Laboratory data

| formula | melting point [°C], experimental |
|---|---|
| RbVF4 (incongruent) | 928 |
| BaMoO4 (I41/a, scheelite) | 1450 |
| SO2 | -75.7 |
| CsNiCl3 | 758 |
| Mg9Sr | 603 |
| Ag8SnSe6 (congruent) | 742 |
| K3TiCl6 | 783 |
| Au0.748Pt0.252 | 1220 |
| Mg2Pb (cubic) | 550 |
| KNO3 | 338 |
| Zr0.4Hf0.6C | 3570 |
| Ac (reported values vary) | 1050 |
| KBr (NaCl type) | 730 |
| Kr (solid, at 73.2 kPa) | -158 |
| Li2TiO3 (γ, congruent, stoichiometric composition) | 1533 |
| SiFCl3 | -121 |
| Fe2O3 | 1550 |
| W2B5 (melts with decomposition) | 2370 |
| CaBi2B2O7 (incongruent) | 770 |
| Ca2SiO4 (α (hexagonal)) | 2130 |
| NaI (cubic, thallium-doped) | 651 |
| Mg41Nd5 | 560 |
| Fe3O4 (Fd-3m, magnetite, approximate) | 1591 |
| Yb2SiO5 | 2000 |